| compound | static permittivity, measured |
|---|---|
| Ca3SnSi2O9 (ceramic, at microwave frequency) | 8.4 |